Measured properties

| formula | density [g/cm³], measured |
|---|---|
| ZrSi (Pnma, FeB type) | 5.65 |
| KMg3(AlSi3O10)(OH)2 (phlogopite, printed as specific gravity) | 2.86 |
| CuCl2 (monoclinic) | 3.4 |
| NaCu2(SO4)2OH(H2O) (C2/m, natrochalcite) | 3.49 |